[measured] GaAs (F-43m, zincblende, 300 K): electron mass = 0.066 m_e
[measured] GaAs (approximate, rounded value): electron mass = 0.07 m_e
[measured] Ga0.27In0.73P0.40As0.60 (F-43m, zincblende): electron mass = 0.053 m_e
[measured] ZnTe: electron mass = 0.13 m_e
[measured] SiC (3C, longitudinal): electron mass = 0.667 m_e
[measured] Si (density-of-states, 4 K): electron mass = 1.062 m_e
[measured] CuBr (from exciton shifts and reduced mass 0.23): electron mass = 0.28 m_e
[measured] TlBr (polaron mass, low temperature): electron mass = 0.52 m_e
[measured] SiC (4H, density-of-states, one valley): electron mass = 0.37 m_e
[measured] PbTe (Fm-3m, rock-salt, L-point conduction band minimum, relative to <111>, longitudinal): electron mass = 0.24 m_e
[measured] HgTe (bulk, approximate value): electron mass = 0.03 m_e
[measured] HgSe (F-43m, polycrystal, 2.6e+18 carriers per cm³, zincblende, 77 K): electron mass = 0.044 m_e